AlSb ((100) minimum, longitudinal) by measurement -> electron mass 1 m_e
InAs (zincblende) by measurement -> electron mass 0.021 m_e
PbS (from low-temperature measurements, transverse) by measurement -> electron mass 0.08 m_e
GaN (P63mc, wurtzite, conduction band minimum at Gamma) by measurement -> electron mass 0.19 m_e
CdSe (density-of-states, 298 K) by measurement -> electron mass 0.11 m_e
Hg0.865Cd0.135Te (1.7e+16 carriers per cm³, at Fermi level, degenerate n-type, 77 K) by measurement -> electron mass 0.01 m_e
PbS (1e+19 carriers per cm³, density-of-states, per valley (4 valleys), n-type, 300 K) by measurement -> electron mass 0.15 m_e
Pb0.992Ge0.008Te (film, rhombohedral, cyclotron mass, oblique L valleys, B parallel c, spin up-up transition, n-type, 2 K) by measurement -> electron mass 0.057 m_e
PbTe (transverse) by measurement -> electron mass 0.024 m_e
PbSe (Fm-3m, NaCl type, transverse, 300 K) by measurement -> electron mass 0.039 m_e
Ge (density-of-states, including all four valleys) by measurement -> electron mass 0.55 m_e
InSb (6.7e+15 carriers per cm³, n-type, at Fermi level 9.05 meV above band edge, 4.2 K) by measurement -> electron mass 0.015 m_e